Reported measurements

Q: What melting point has been measured for Cr4B (orthorhombic)?
A: 1650 °C.

Q: What melting point has been measured for KPbCl3 (incongruent)?
A: 426 °C.

Task: give the experimental result for Mn3Al2(SiO4)3 (Ia-3d, spessartite (garnet)).
Answer: melting point 1195 °C

Task: give the experimental result for KCl (NaCl type).
Answer: melting point 776 °C